{"formula": "TiSi2", "source": "lab-measured", "work function [eV]": 4.5}
{"formula": "W (polycrystal, Richardson plot value, fitted with A)", "source": "lab-measured", "work function [eV]": 4.5}